Laboratory data

formula & method & linear thermal expansion coefficient [10⁻⁶/K] \\
\hline
Ru (286 to 305 K) & experiment & 6.8 \\
Mg (>99% pure) & experiment & 27 \\
Cu (298 K) & experiment & 16 \\
CoGa2O4 (Fd-3m, spinel, 293 to 1273 K) & experiment & 9 \\
CaCrSn(PO4)3 (R-3c, powder, NZP type, along a, 298 to 1073 K) & experiment & -2.1 \\
Y3Al5O12 (Nd-doped laser crystal) & experiment & 7.7 \\
Co & experiment & 12 \\
HfW2O8 (P213, cubic, low-temperature ordered phase, 2 to 350 K) & experiment & -9.1 \\
Mg (polycrystal, microcrystalline, extrapolated to 20 °C, 293 K) & experiment & 24 \\
CaCO3 (R-3c, calcite, approximate value, along a) & experiment & -3 \\
MgO (mean up to 1000 C) & experiment & 13 \\
Zn (hcp, 293 to 373 K) & experiment & 31 \\
Al (303 to 573 K) & experiment & 25 \\
SiO2 (quartz, average coefficient, along c) & experiment & 9 \\
SiO2 (tridymite, above the low-high transformations, 483 to 873 K) & experiment & 10 \\
TiO2 (P42/mnm, rutile, in the basal plane, 313 K) & experiment & 7.1 \\
Al2O3 (approximate design value) & experiment & 8 \\
BaNdFe2O6 (double perovskite, oxygen-deficient (O6-delta), wide-range average, may include chemical expansion, 353 to 1173 K) & experiment & 18 \\
Y3Al5O12 (Ia-3d, garnet, Ce-doped) & experiment & 8.6 \\
BaCO3 (hexagonal, along c, 1093 to 1233 K) & experiment & 297 \\
Pa (tetragonal, 298 K) & experiment & 11 \\
Gd (hexagonal, in the basal plane, 298 K) & experiment & 8.1 \\
Al0.8Ga0.2PO4 (low cristobalite, orthorhombic, mean below transition to cubic phase, along b) & experiment & 20 \\
LiIO3 (along c, 400 K) & experiment & 51 \\